Experimental results

compound, source, superconducting temperature [K]
Rb2CsC60 (fullerene), measured, 31.3
"GdBa2Cu3O7 (film, nominally fully oxygenated (O7-δ), 500 nm film on LaAlO3, broad transition width 7.0 K)", measured, 91.1
"Bi2Sr2CaCu2O8 (approximate, oxygen-deficient O(8-delta))", measured, 85
"Nb0.479Zr0.272W0.249 (bcc, quenched; composition converted from wt.% analysis)", measured, 8.9
Bi2Sr2Ca3Cu4O12, measured, 90
"CeCu2Si2 (I4/mmm, ThCr2Si2 type, less pure sample, annealed at 900 C)", measured, 0.66
"Ti0.25Tc0.75 (Im-3m, polycrystal, bcc, as-cast)", measured, 5.1
La1.85Sr0.15Cu0.975Ni0.025O4, measured, 21
"Zr (approximate value, pure crystalline)", measured, 0.6
Ir, measured, 0.105
HgBa2Ca3Cu4O10 (Hg-1234), measured, 126
B12Lu, measured, 0.48
"HgBa2CuO4 (oxygen-excess, O4+delta)", measured, 94
"Ba0.7K0.3BiO3 (film, zero resistance, oriented thin film)", measured, 15.5
"CaHg3 (P63/mmc, hP8 (Ni3Sn type))", measured, 1.6
"Be (film, disordered ultrathin film about 1.5-2 nm thick, sheet resistance 2600 ohm, deposited at 84 K)", measured, 0.33
Y0.21Th0.13C0.66, measured, 17
"Tl2Ba2CuO6 (maximum Tc, with excess oxygen x)", measured, 82
"Mo0.35Re0.65 (P42/mnm, D8b)", measured, 8.6
TaC, measured, 10.35
"Mo0.09Ti0.91 (bcc, metastable)", measured, 3.09
HgBa2Ca2Cu3O8 (oxygen excess delta), measured, 133.9
Ir3Si5Y2, measured, 2.83
Nb3Si (amorphous), measured, 3
"SrTiO3 (1e+20 carriers per cm³, carrier density approximate)", measured, 0.47
"Nb0.9Th0.1B2.5 (P6/mmm, AlB2 type)", measured, 7
"YBa2Cu3O6.95 (Pmmm, orthorhombic)", measured, 90
HgSr2Ca2Cu3O8 (optimally doped with excess oxygen), measured, 107
"TlBa2Ca2Cu3O8.5 (P4/mmm, nominal oxygen content)", measured, 110
Ba(Fe0.9Co0.1)2As2, measured, 25
"V3Si (representative value, depends on fabrication)", measured, 16
In (face-centred tetragonal), measured, 3.4035